Bandgap
- CdIn2S4: 2.28 eV
- Li4CdSn2S7: 2.59 eV